By experiment, one obtains for SrS (Fm-3m, NaCl type, for Sr-S) a bond length of 3.004 Å.